Reported measurements

Q: What diffusion prefactor D0 has been measured for Ta (for H)?
A: 0.0005 cm²/s.

Task: give the experimental result for Pd0.7Ag0.3 (for T).
Answer: diffusion prefactor D0 0.0065 cm²/s

Q: What diffusion prefactor D0 has been measured for Cu (for Cu, 1133 to 1243 K)?
A: 0.6 cm²/s.

Task: give the experimental result for Si (neutral-vacancy component of diffusivity, for P).
Answer: diffusion prefactor D0 3.85 cm²/s

Q: What diffusion prefactor D0 has been measured for Fe0.478Al0.522 (Pm-3m, B2, for Co, 1173 to 1423 K)?
A: 148 cm²/s.

Task: give the experimental result for Ag (Fm-3m, fcc, first term of two-exponential fit, for Ag, 550 to 1228 K).
Answer: diffusion prefactor D0 0.055 cm²/s

Task: give the experimental result for Ni (chemical diffusion, 0-1.5 at.% W, for W, 1423 to 1563 K).
Answer: diffusion prefactor D0 11.1 cm²/s

Q: What diffusion prefactor D0 has been measured for Si (interstitial diffusion, for Ti, 1223 to 1473 K)?
A: 0.015 cm²/s.

Task: give the experimental result for Ta (for C).
Answer: diffusion prefactor D0 0.012 cm²/s

Task: give the experimental result for Ni (chemical diffusion, 0-9 at% Mo, for Mo, 1273 to 1573 K).
Answer: diffusion prefactor D0 0.853 cm²/s

Task: give the experimental result for Ag0.429Mg0.571 (Pm-3m, B2, for Ag, 773 to 873 K).
Answer: diffusion prefactor D0 0.05 cm²/s

Task: give the experimental result for Cu (fcc, first term of two-exponential fit, for Cu, 1010 to 1352 K).
Answer: diffusion prefactor D0 0.13 cm²/s